Laboratory data

| composition | superconducting temperature [K], lab-measured |
|---|---|
| Mo (crystalline state, not necessarily single crystal) | 0.915 |
| Nb3Ge (amorphous, film, rounded value) | 4 |